The band gap in CsGeB3O7 amounts to around 5.76 eV. The band gap of Li4MgGe2S7 is 4.12 eV.